Experimental results

composition & method & linear thermal expansion coefficient [10⁻⁶/K] \\
\hline
Ti (polycrystal, listed as ambient, may be a mean to higher temperature) & experiment & 8.5 \\
Be (298 to 1273 K) & experiment & 18 \\
SmS (300 K) & experiment & 12 \\
Mg2Al4Si5O18 (cordierite, 298 to 1073 K) & experiment & 1.5 \\
CaCO3 (aragonite, along b, 313 K) & experiment & 17 \\
BeO (P63mc, B4, in the basal plane) & experiment & 5.3 \\
Re (hcp, along a) & experiment & 7 \\
CaWO4 (along a, 773 to 1073 K) & experiment & 14 \\
C (Fd-3m, polycrystal, diamond, CVD diamond) & experiment & 1.3 \\
TaS2 (300 K) & experiment & 14 \\
BeO (P63mc, wurtzite, along c, 300 K) & experiment & 5.3 \\
(ZrO2)0.97(Y2O3)0.03 (P42/nmc, tetragonal, along a, 298 to 873 K) & experiment & 9.3 \\
VOBr (FeOCl type, along a, 78 to 300 K) & experiment & 6.7 \\
Sn (I41/amd, white, along c, 293 K) & experiment & 33 \\
Al2SiO5 (Pnnm, andalusite, 298 to 573 K) & experiment & 8.7 \\
SiO2 (amorphous, fused quartz, quartz fibre) & experiment & 0.54 \\